{"formula": "SiC (β, average of VLS whiskers, along whisker axis)", "source": "experimental", "Young's modulus [GPa]": 581}
{"formula": "Cd (maximum over crystal directions)", "source": "experimental", "Young's modulus [GPa]": 81}
{"formula": "Au (at 273 or 293 K)", "source": "experimental", "Young's modulus [GPa]": 75}
{"formula": "Al2O3 (film, α, thermally grown scale on MA956)", "source": "experimental", "Young's modulus [GPa]": 388}
{"formula": "Au (typical value)", "source": "experimental", "Young's modulus [GPa]": 80}
{"formula": "Cu (Fm-3m, fcc, Hill average from measured single-crystal constants, 4.2 K)", "source": "experimental", "Young's modulus [GPa]": 138}
{"formula": "Si3N4 (bulk value)", "source": "experimental", "Young's modulus [GPa]": 280}
{"formula": "Al2O3 (α, 293 K)", "source": "experimental", "Young's modulus [GPa]": 372}